Reported measurements

- Mo2BC (Mo2BC type (oC16), for B-B): bond length (measured) 1.79 Å